Reported measurements

formula, source, Debye temperature [K]
Mg (calorimetric), experimental, 396